CeNi5
Gap: 0 eV

NiTa2
Gap: 0 eV